Values from experiment

Researchers measured V2O5 (film, orthorhombic, 2p1/2, for V) and found that its core-level binding energy is 524.4 eV.
When InSb (film, Sb 3d5/2, C 1s at 284.8 eV, for Sb) is measured, the core-level binding energy is 527.5 eV.
Researchers measured Ho (4p1/2, for Ho) and found that its core-level binding energy is 343 eV.
Researchers measured W (4s, for W) and found that its core-level binding energy is 593.8 eV.
When Cr2O3 (2p3/2, for Cr) is measured, the core-level binding energy is 576.1 eV.
When W (4f7/2, for W) is measured, the core-level binding energy is 32 eV.
Researchers measured Ba0.9Ca0.1MnO3 (powder, 2H hexagonal perovskite, O 1s, lattice oxygen component; minor secondary phases present, for O) and found that its core-level binding energy is 528.9 eV.
Researchers measured Nd0.6Sr0.4CoO3 (2p3/2, Co4+ component, for Co) and found that its core-level binding energy is 781 eV.
When As (3d, for As) is measured, the core-level binding energy is 41.6 eV.
When BeF2 (1s, relative to Fermi level, for Be) is measured, the core-level binding energy is 116.3 eV.
When MoO2 (3p1/2, minor Mo3+ component, for Mo) is measured, the core-level binding energy is 410.9 eV.
When CuIn3Se5 (film, 4d, for In) is measured, the core-level binding energy is 18 eV.
Researchers measured Na2Fe(NO)(CN)5 (N 1s, nitrosyl nitrogen, for N) and found that its core-level binding energy is 403.3 eV.
Researchers measured Eu (3p3/2, for Eu) and found that its core-level binding energy is 1481 eV.
Researchers measured Si (2p, for Si) and found that its core-level binding energy is 99.7 eV.
Researchers measured Y3Al5O12 (Ia-3d, garnet, Al 2p, octahedral Al site, for Al) and found that its core-level binding energy is 74.3 eV.